Experimental results

When Fe0.938Si0.062 (3.2 wt% Si, grain-oriented alloy) is measured, the magnetic anisotropy constant is 0.036 MJ/m³.

When SrFe12O19 (P63/mmc, magnetoplumbite, easy axis along c) is measured, the magnetic anisotropy constant is 0.35 MJ/m³.